Reported measurements

formula, source, band gap [eV]
"Cu2ZnSnSe4 (I-4, kesterite, approximate value)", lab-measured, 1.0
"Lu2O3 (film, transport gap, photoconductivity)", lab-measured, 5.8
Sn24P19.3I8 (298 K), lab-measured, 0.03
ZnIn2Se4 (photoelectric measurements), lab-measured, 1.82
"Fe2O3 (hematite (α), approximate value)", lab-measured, 2.2
"GaN (P63mc, wurtzite, 298 K)", lab-measured, 3.4
"ZnSb (orthorhombic, 0 K)", lab-measured, 0.56
Ga2PbGeSe6 (orthorhombic), lab-measured, 1.96
"ZnO (film, sputtered from MgO and ZnO targets)", lab-measured, 3.24
"SiC (R3m, 15R, indirect, exciton energy gap (exciton binding energy not added), photoluminescence and absorption, 6 K)", lab-measured, 2.99
"SiO2 (amorphous, film, thermal oxide, approximate)", lab-measured, 9.0
"AlN (P63mc, film, wurtzite, approximate, E parallel to c, polarization-resolved photoluminescence, 10 K)", lab-measured, 6.1
"EuTe (Fm-3m, NaCl type)", lab-measured, 2.0
"TiO2 (rutile, synthetic)", lab-measured, 3.0
"MoSe2 (8 nm thick flake, from sum of Schottky barriers, FET transfer characteristics)", lab-measured, 1.04
"InSb (direct, low temperature)", lab-measured, 0.23
"C (Fd-3m, diamond, indirect, 298 K)", lab-measured, 5.4
"GaAs (approximate, interband absorption edge E0, cleaved (110) surface, STM electric field modulation spectroscopy)", lab-measured, 1.41
CdTe, lab-measured, 1.58
"Ba2MgSi2O7 (approximate, host of Eu-doped phosphor, photoluminescence excitation)", lab-measured, 7.44
ZnGeP2 (chalcopyrite), lab-measured, 2.0
Cu2O (4 K), lab-measured, 2.17
"GaAs0.5P0.5 (indirect, 298 K)", lab-measured, 2.03
"BaZrS3 (perovskite, direct, UV-Vis and photoluminescence)", lab-measured, 1.73
"PbSe (direct, 77 K)", lab-measured, 0.18
"Si (indirect, approached at 0 K, 0 K)", lab-measured, 1.17
"AgAlTe2 (I-42d, chalcopyrite, direct)", lab-measured, 2.27
AgBiS2, lab-measured, 1.2
"CdTe (F-43m, zincblende, direct, 298 K)", lab-measured, 1.48
"CdSnP2 (I-42d, chalcopyrite, direct, undoped, 300 K)", lab-measured, 1.16
Ag2Te, lab-measured, 0.02
MnO (rocksalt), lab-measured, 3.2